Experimental results

composition, source, bulk modulus [GPa]
"NaCl (isothermal, converted from adiabatic, 766 K)", measured, 16.23
"SrCeO3 (Pnma, GdFeO3-type perovskite, isothermal, from high-pressure compression)", measured, 110
"Mg2SiO4 (Pnma, forsterite, 300 K)", measured, 125
"GaSb (from single-crystal elastic constants, 302 K)", measured, 57.4
"Al2O3 (R-3c, α-Al2O3, isothermal, Hill average of single-crystal constants, 300 K)", measured, 250.55
"H2O (polycrystal, ice, adiabatic, polycrystalline average, 270 K)", measured, 8.7
Be2B (ceramic), measured, 126
LiNO3, measured, 40
"LiF (Fm-3m, NaCl structure, 298 K)", measured, 69.58
"CaMgSi2O6 (diopside, adiabatic, 298 K)", measured, 114
"H2O (ice VIII, extrapolated to zero pressure, same equation of state taken for ice VII and VIII, 265 K)", measured, 21
"GeO2 (quartz structure, isothermal, fitted pressure derivative 16.8)", measured, 26.5
"LiCl (Fm-3m, rock salt, adiabatic, 295 K)", measured, 31.68
Ca, measured, 17.6
Pd (293 K), measured, 182
"ZnFe2O4 (Fd-3m, powder, spinel, isothermal, 3rd-order Birch-Murnaghan fit, K' free, 298 K)", measured, 178
"Fe2SiO4 (α, adiabatic, 298 K)", measured, 138
"Au (Fm-3m, fcc)", measured, 174.6
"La2CuO4 (ceramic, corrected to zero porosity)", measured, 122
"KCl0.832Br0.168 (from single-crystal elastic constants, 298 K)", measured, 17.7
Al (isothermal), measured, 75.2
"ZrCr2 (Fd-3m, C15)", measured, 162
"Se (isothermal, 298 K)", measured, 9.1
"Fe (P63/mmc, hcp, equation-of-state fit extrapolated to zero pressure)", measured, 191.4
"LaB6 (Pm-3m, CaB6 type)", measured, 164
"K (Im-3m, bcc, 4.2 K)", measured, 3.7
MgAl2O4 (300 K), measured, 194
Be (298 K), measured, 120
"C60 (sc, orientationally ordered, 236 K)", measured, 9.6
"CaCO3 (R-3c, calcite)", measured, 74.8
"RbI (Fm-3m, rock salt, adiabatic, 295 K)", measured, 11.07
"Mg1.75SiH0.5O4 (hydrous wadsleyite, isothermal, K' fixed at 4, 3.1 wt% H2O)", measured, 153